SiO2 (amorphous, literature values vary by orders of magnitude with concentration and ambient, for P, 1373 K) | lab-measured | diffusion coefficient 1.4e-15 cm²/s
AgBr (0-0.1 mol% dopant, for Cu, 473 K) | lab-measured | diffusion coefficient 3.3e-07 cm²/s
Zn16.4Cd8.5Ag75.1 (ternary interdiffusion, main coefficient, Ag as solvent, solvent-fixed frame, for Zn, 873 K) | lab-measured | diffusion coefficient 4.4e-10 cm²/s
Pd (for H, 473 K) | lab-measured | diffusion coefficient 1e-05 cm²/s